Reported measurements

## ThCl4 (rhombic)
Lab-measured results
density: 4.59 g/cm³

## Sm0.20Y0.80S (Fm-3m, polycrystal, NaCl type)
Lab-measured results
density: 5.183 g/cm³

## HBO2 (P21/c, monoclinic, HBO2-II)
Lab-measured results
density: 2.044 g/cm³

## Ni0.588Fe0.412 (60 wt% Ni)
Lab-measured results
density: 8.35 g/cm³

## UO2 (ceramic, sintered)
Lab-measured results
density: 10.97 g/cm³

## As2S3 (orpiment, natural mineral, specific gravity)
Lab-measured results
density: 3.5 g/cm³

## LiAlSi2O6 (spodumene)
Lab-measured results
density: 3.155 g/cm³

## K2FeCl5(H2O) (erythrosiderite, given as specific gravity)
Lab-measured results
density: 2.37 g/cm³

## Ge2Bi2Te5 (trigonal, from X-ray cell, 87 K)
Lab-measured results
density: 7.28 g/cm³

## AlPO4 (berlinite, 298 K)
Lab-measured results
density: 2.62 g/cm³

## ZrN (Fm-3m, NaCl type)
Lab-measured results
density: 7.349 g/cm³

## Ca(OH)2 (portlandite, listed as specific gravity)
Lab-measured results
density: 2.23 g/cm³

## Mg3Al2Si3O12 (Ia-3d, garnet)
Lab-measured results
density: 3.565 g/cm³

## GaSI
Lab-measured results
density: 3.74 g/cm³

## Mg4(CO3)3(OH)2(H2O)3 (hydromagnesite)
Lab-measured results
density: 2.16 g/cm³

## Pb2Mn2Si2O9 (Pbcn, kentrolite, synthetic, X-ray density)
Lab-measured results
density: 6.27 g/cm³

## Cu3DyS3 (P-3, trigonal)
Lab-measured results
density: 5.99 g/cm³

## Ca3Si2O7(H2O)3 (tobermorite)
Lab-measured results
density: 2.44 g/cm³

## B (β, 293 K)
Lab-measured results
density: 2.34 g/cm³

## Fe2TiO5 (pseudobrookite)
Lab-measured results
density: 4.6 g/cm³

## AuCN (hexagonal, 298 K)
Lab-measured results
density: 7.2 g/cm³

## NaMg(SO4)F(H2O)2 (P21/m, uklonskovite, measured specific gravity)
Lab-measured results
density: 2.42 g/cm³

## NaCa2Al5Si13O36(H2O)14 (stilbite)
Lab-measured results
density: 2.16 g/cm³

## NaAlSi2O6 (polycrystal, jadeite, jade)
Lab-measured results
density: 3.34 g/cm³

## SnSb (R-3m, trigonal)
Lab-measured results
density: 6.94 g/cm³

## HgNO3(H2O)2
Lab-measured results
density: 4.78 g/cm³

## Al2SiO5 (andalusite, natural, 2.8% of Al replaced by Mn, Fe, Ti)
Lab-measured results
density: 3.16 g/cm³

## K (298 K)
Lab-measured results
density: 0.875 g/cm³

## BaSO4 (barite, pure)
Lab-measured results
density: 4.5 g/cm³

## Ca (Fm-3m, FCC, 298 K)
Lab-measured results
density: 1.55 g/cm³

## P2S5 (298 K)
Lab-measured results
density: 2.03 g/cm³

## AlN (ceramic, pore-free, grain boundary phase eliminated)
Lab-measured results
density: 3.263 g/cm³